Ag3CuS2
Energy gap: 1.05 eV

EuS
Energy gap: 1.65 eV